Laboratory data

[experimental] Ba3Dy4O9 (thermionic, 1300 K): work function = 2.35 eV
[experimental] Cu (polycrystal, Richardson plot value, fitted with A): work function = 4.41 eV